| formula | thermal conductivity [W/(m K)], experimental |
|---|---|
| W (bcc, 298 K) | 173 |
| Hf0.75Zr0.25NiSn0.99Sb0.01 (polycrystal, half-Heusler, lattice part, approximate, nanostructured, 200-300 nm grains, 298 K) | 3.5 |
| Bi2Te3 (3e+17 carriers per cm³, n-type, carriers at 77 K, 300 K) | 2.9 |
| CrSi (1000 K) | 18.4 |
| UO2 (1273 K) | 2.81 |
| Cu | 406 |
| Sb (400 K) | 21.2 |
| Al5BO9 (ceramic, 99% dense, 298 K) | 4.96 |